- MgSiO3 (Pnma, perovskite, 298 K): transverse speed of sound (experimental) 6.5 km/s
- Fe3Al2(SiO4)3 (Ia-3d, almandine (garnet)): transverse speed of sound (experimental) 4.7 km/s
- Be (isotropic medium value, 298 K): transverse speed of sound (experimental) 8.7 km/s
- MgO: transverse speed of sound (experimental) 6 km/s
- Al: transverse speed of sound (experimental) 3.1 km/s
- LiIO3 (hexagonal, Hill average from single-crystal elastic constants, 293 K): transverse speed of sound (experimental) 2.2 km/s
- Mg0.8Fe0.2SiO3 (bronzite (orthopyroxene), displacement along [001], along [100]): transverse speed of sound (experimental) 4.7 km/s
- In (293 K): transverse speed of sound (experimental) 0.74 km/s
- KF (Fm-3m, rock salt, Hill average of single-crystal constants, 295 K): transverse speed of sound (experimental) 2.6 km/s
- Pd: transverse speed of sound (experimental) 2.1 km/s
- Si3N4 (approximate): transverse speed of sound (experimental) 6.2 km/s
- Cu0.71Zn0.29 (70-30 brass): transverse speed of sound (experimental) 2.1 km/s